- HfC (face-centred cubic, theoretical density): density (lab-measured) 12.7 g/cm³